Researchers measured MnSb (NiAs type, for Mn-Sb) and found that its bond length is 2.78 Å.

When LaFeO3 (perovskite, Fe-O2, shorter, for Fe-O) is measured, the bond length is 2.002 Å.